{"formula": "MgBr2(H2O)6 (298 K)", "source": "lab-measured", "formation enthalpy [kJ/mol]": -2410}
{"formula": "HfO2", "source": "lab-measured", "formation enthalpy [kJ/mol]": -1120}
{"formula": "P (amorphous, relative to crystalline P reference phase, 298.15 K)", "source": "lab-measured", "formation enthalpy [kJ/mol]": -7.5}
{"formula": "ZnSe (F-43m, stilleite)", "source": "lab-measured", "formation enthalpy [kJ/mol]": -163}
{"formula": "Cu2S (chalcocite, 298 K)", "source": "lab-measured", "formation enthalpy [kJ/mol]": -80}
{"formula": "TiF3 (298 K)", "source": "lab-measured", "formation enthalpy [kJ/mol]": -1410}
{"formula": "TeI4 (298.15 K)", "source": "lab-measured", "formation enthalpy [kJ/mol]": -42}
{"formula": "LaBr3 (298 K)", "source": "lab-measured", "formation enthalpy [kJ/mol]": -907}
{"formula": "CuS (hexagonal, 298 K)", "source": "lab-measured", "formation enthalpy [kJ/mol]": -52}
{"formula": "CaSO4(H2O)0.5 (hemihydrate, 298 K)", "source": "lab-measured", "formation enthalpy [kJ/mol]": -1580}
{"formula": "Al2SiO5 (Pnnm, andalusite, optimised to fit calorimetry and reversal experiments, 298 K)", "source": "lab-measured", "formation enthalpy [kJ/mol]": -2590}
{"formula": "Ni3Ti (hexagonal, 298 K)", "source": "lab-measured", "formation enthalpy [kJ/mol]": -139}
{"formula": "MoOCl4 (298 K)", "source": "lab-measured", "formation enthalpy [kJ/mol]": -641}
{"formula": "(NH4)2SO4 (mascagnite, 298 K)", "source": "lab-measured", "formation enthalpy [kJ/mol]": -1180}
{"formula": "TiC (composition close to stoichiometric, 298 K)", "source": "lab-measured", "formation enthalpy [kJ/mol]": -184}
{"formula": "CaF2 (α, 298 K)", "source": "lab-measured", "formation enthalpy [kJ/mol]": -1220}
{"formula": "PuO1.61 (bcc, 298.15 K)", "source": "lab-measured", "formation enthalpy [kJ/mol]": -876}
{"formula": "AlNi (ordered)", "source": "lab-measured", "formation enthalpy [kJ/mol]": -118}
{"formula": "ThS2 (orthorhombic)", "source": "lab-measured", "formation enthalpy [kJ/mol]": -627}
{"formula": "WO3", "source": "lab-measured", "formation enthalpy [kJ/mol]": -843}
{"formula": "AgI", "source": "lab-measured", "formation enthalpy [kJ/mol]": -63}
{"formula": "S4N4 (monoclinic, 298 K)", "source": "lab-measured", "formation enthalpy [kJ/mol]": 460}
{"formula": "RuO4 (298 K)", "source": "lab-measured", "formation enthalpy [kJ/mol]": -239}
{"formula": "ZrN (Fm-3m, B1)", "source": "lab-measured", "formation enthalpy [kJ/mol]": -368}
{"formula": "NbO (298 K)", "source": "lab-measured", "formation enthalpy [kJ/mol]": -406}
{"formula": "CaCO3 (298 K)", "source": "lab-measured", "formation enthalpy [kJ/mol]": -1210}
{"formula": "TlCl (Pm-3m, CsCl type (B2), 298 K)", "source": "lab-measured", "formation enthalpy [kJ/mol]": -204}
{"formula": "Na2SiO3 (Cmc21, orthorhombic, 298 K)", "source": "lab-measured", "formation enthalpy [kJ/mol]": -1520}
{"formula": "(NH4)3PO4", "source": "lab-measured", "formation enthalpy [kJ/mol]": -1680}
{"formula": "BeF2 (298 K)", "source": "lab-measured", "formation enthalpy [kJ/mol]": -1030}
{"formula": "CoBr2 (P-3m1, C6, 298 K)", "source": "lab-measured", "formation enthalpy [kJ/mol]": -232}
{"formula": "SiO2 (α-tridymite, orthorhombic, 298 K)", "source": "lab-measured", "formation enthalpy [kJ/mol]": -908}